Laboratory data

- Co2B (tetragonal): density (experimental) 8.05 g/cm³
- PbI2: density (experimental) 6.12 g/cm³
- IBr (orthorhombic, 298 K): density (experimental) 4.3 g/cm³
- Nb2O5 (β (ζ), monoclinic): density (experimental) 5.29 g/cm³
- Mn(NH4)2(SO4)2(H2O)6 (298 K): density (experimental) 1.83 g/cm³
- NiSiF6(H2O)6 (trigonal crystals): density (experimental) 2.109 g/cm³
- Zn3(PO4)2(H2O)4 (parahopeite): density (experimental) 3.31 g/cm³
- LaOBr (tetragonal, Tb- or Tm-doped phosphor): density (experimental) 6.13 g/cm³
- NiSb2 (Pnnm, nisbite, calculated from X-ray cell): density (experimental) 8 g/cm³
- ThPb (I41/amd, powder, tetragonal, related to α-ThSi2, X-ray density): density (experimental) 12.51 g/cm³
- H2O (ice, approximate): density (experimental) 0.92 g/cm³
- Ni3Se2 (R32, rhombohedral): density (experimental) 7.287 g/cm³
- Pb5(VO4)3Cl (vanadinite, specific gravity): density (experimental) 6.9 g/cm³
- Be3Al2Si6O18 (P6/mcc, beryl, hydrothermally grown, contains channel water and Na, 298 K): density (experimental) 2.68 g/cm³
- CeAl4 (rhombic): density (experimental) 4.05 g/cm³
- Sn (white metal): density (experimental) 7.3 g/cm³
- Gd (hcp): density (experimental) 7.898 g/cm³
- NiFe2O4 (Fd-3m, inverse spinel, X-ray density, 298 K): density (experimental) 5.37 g/cm³
- Al (electrical conductor grade): density (experimental) 2.71 g/cm³
- Sr3Te(Zn2Ge)Ge2O14 (trigonal, calculated from X-ray cell): density (experimental) 5.274 g/cm³
- Ca2MgAl2BSi4O15(OH) (magnesioaxinite, natural mineral): density (experimental) 3.18 g/cm³
- CoI2(H2O)6 (hexagonal, 298 K): density (experimental) 2.9 g/cm³
- Na16(Si4O6(OH)5)2(Si8O15(OH)6)(OH)10(H2O)28 (C2, revdite): density (experimental) 1.94 g/cm³
- CsPbBi3Se6 (β, hexagonal, calculated from the cell, 173 K): density (experimental) 6.169 g/cm³